Experimental results

## NaBi(MoO4)2 (scheelite type, along [001])
Experimental results
longitudinal speed of sound: 3.935 km/s

## Fe (polycrystal, 293 K)
Experimental results
longitudinal speed of sound: 5.85 km/s

## GaSb (zincblende, along [001], 300 K)
Experimental results
longitudinal speed of sound: 3.97 km/s

## Al2O3 (R-3c, polycrystal, α-corundum structure, bulk density 3.972 g/cm3)
Experimental results
longitudinal speed of sound: 10.85 km/s

## Al2O3 (corundum, mean value for mineral)
Experimental results
longitudinal speed of sound: 11 km/s

## Pd (along [110], 293 K)
Experimental results
longitudinal speed of sound: 4.73 km/s

## MgAl2O4 (Fd-3m, spinel, along [001])
Experimental results
longitudinal speed of sound: 8.88 km/s

## Mg1.86Fe0.14SiO4 (olivine, along [100])
Experimental results
longitudinal speed of sound: 9.887 km/s

## Ba8Al15Si31 (sample B, density 3.296 g/cm3, 298 K)
Experimental results
longitudinal speed of sound: 6.18 km/s

## MgO
Experimental results
longitudinal speed of sound: 9.661 km/s

## GaP (F-43m, zincblende, along [100])
Experimental results
longitudinal speed of sound: 5.83 km/s

## EuTe (Fm-3m, along [100], 77.6 K)
Experimental results
longitudinal speed of sound: 3.78 km/s

## CaMgSi2O6 (diopside, average over directions, extrapolated from high pressure to atmospheric, natural crystal)
Experimental results
longitudinal speed of sound: 8 km/s

## Si3N4 (P63/m, ceramic, β, textured, hot-pressed with 2.5% MgO, along perpendicular to hot-pressing axis)
Experimental results
longitudinal speed of sound: 11.373 km/s

## Si0.85H0.15 (amorphous, film, a-Si:H, about 15 at% H, deposited at 525 K)
Experimental results
longitudinal speed of sound: 8.4 km/s

## C (Fd-3m, film, diamond, CVD diamond, (111) orientation, along [111])
Experimental results
longitudinal speed of sound: 18.8 km/s

## MgO (isotropic average from single-crystal moduli, 1000 K)
Experimental results
longitudinal speed of sound: 9.33 km/s

## LiNbO3 (at 500 MHz, along c, 290 K)
Experimental results
longitudinal speed of sound: 7.43 km/s

## Mg58.5Cu30.5Y11 (amorphous)
Experimental results
longitudinal speed of sound: 4.649 km/s

## Cu (Fm-3m, polycrystal, fcc)
Experimental results
longitudinal speed of sound: 4.749 km/s

## HgI2 (tetragonal, Hill average from single-crystal constants, 293 K)
Experimental results
longitudinal speed of sound: 1.896 km/s

## CaTiO3 (polycrystal, orthorhombic)
Experimental results
longitudinal speed of sound: 8.84 km/s

## Tl3VS4 (cubic, along [110], 298 K)
Experimental results
longitudinal speed of sound: 2.46 km/s

## NiO (Fm-3m, polycrystal, rock salt)
Experimental results
longitudinal speed of sound: 6.14 km/s

## Tl3AsS4 (along [001])
Experimental results
longitudinal speed of sound: 2.15 km/s

## KI (along [101])
Experimental results
longitudinal speed of sound: 2.508 km/s

## Na0.71Ca0.29Al1.29Si2.71O8 (plagioclase, along [110])
Experimental results
longitudinal speed of sound: 6.67 km/s

## SiO2 (quartz, X-cut, constant D (stiffened), along a)
Experimental results
longitudinal speed of sound: 5.74 km/s

## CaO (Fm-3m, rock salt, Hill average of single-crystal constants, 298 K)
Experimental results
longitudinal speed of sound: 8.118 km/s

## PbF2 (Fm-3m, fluorite, Hill average of single-crystal elastic constants, 300 K)
Experimental results
longitudinal speed of sound: 3.431 km/s

## CaGeO3 (wollastonite)
Experimental results
longitudinal speed of sound: 6.01 km/s

## C (amorphous, vitreous carbon, density 1.47 g/cm3)
Experimental results
longitudinal speed of sound: 4.26 km/s